Experimental results

As measured, Pb is found to have an electron–phonon coupling constant of 1.5. As measured, Nb55Rh45 (amorphous, metallic glass) is found to have an electron–phonon coupling constant of 0.66.